Experiment gives Zr2Be17 a density of 3.08 g/cm³.